composition & method & Curie-Weiss temperature [K] \\
\hline
TmS & experiment & -25 \\
CrCl3 & experiment & 27 \\
TbPd2Sn (Fm-3m, L2_1 (Heusler)) & experiment & -8.6 \\
Mn0.50Rh0.50 & experiment & -93 \\
EuHg (Pm-3m, CsCl type) & experiment & 11 \\
U0.8Y0.2Ga2 (P6/mmm, AlB2 type) & experiment & 68 \\
Fe0.02TaSe2 (4Hb, along c) & experiment & -5 \\
RbNiCl3 (P63/mmc) & experiment & -100 \\
GdNi5 (Haucke phase) & experiment & 30 \\
Cr2S3 (R-3, trigonal, Curie-Weiss fit above 300 K) & experiment & -585 \\
Tb2O2S (P-3m1) & experiment & -17 \\
CeTiO3 (ceramic) & experiment & -72 \\
MnBr2 (P-3m1, trigonal) & experiment & -4.66 \\
Mn3O(SeO3)3 (Curie-Weiss fit 80-300 K) & experiment & -8.89 \\
YMnO3 (hexagonal, after strong-gravity treatment at 400 C) & experiment & -602 \\
NiO & experiment & -1310 \\
CoO (rock-salt) & experiment & -330 \\
HoMn12 (I4/mmm, ThMn12 type, from data above the Neel temperature) & experiment & -8 \\
Bi0.5Sr0.25Ba0.25Fe0.5Mn0.25Ti0.25O3 (ceramic, double perovskite) & experiment & -120 \\
Ce2Sn & experiment & -13 \\
Ni2MnAl (B2/L2_1, quenched) & experiment & 179 \\
NpP & experiment & 125 \\
NdCrO3 (Pnma) & experiment & -292 \\
ZnNiMnO4 (spinel) & experiment & -190 \\
K2Cu(SO4)2(H2O)6 (Curie-Weiss fit below 1 K) & experiment & 0.034 \\
CePtIn & experiment & -73 \\
HoAlO3 (powder, Curie-Weiss fit 350-650 K) & experiment & -44 \\
NdS1.45 (1e+20 carriers per cm³) & experiment & 16 \\
PrBa2Cu3O6.4 (ceramic, tetragonal, modified Curie-Weiss fit above 40 K) & experiment & -6 \\
(Pd0.75Ag0.25)0.99Fe0.01 (Fm-3m, fcc, modified Curie-Weiss fit, moment scaled with matrix susceptibility) & experiment & 12 \\
TbCr4Al8 (I4/mmm, ThMn12 type) & experiment & -5 \\
Pr0.4Nd0.6Al2 & experiment & 51 \\